{"formula": "PbO (at 589 nm, litharge, in the basal plane)", "source": "lab-measured", "refractive index": 2.7}
{"formula": "Fe2O3 (at 671 nm, hematite, along c)", "source": "lab-measured", "refractive index": 2.8}
{"formula": "MgSO3(H2O)3 (Pna21, at 589 nm, least principal value)", "source": "lab-measured", "refractive index": 1.6}
{"formula": "Sr5(PO4)3F (hexagonal, average index)", "source": "lab-measured", "refractive index": 1.6}